Reported measurements

- Pb(Mg0.2333Nb0.4667Ti0.3)O3: density (lab-measured) 8093 kg/m³
- Nb2O5 (hexagonal): density (lab-measured) 4860 kg/m³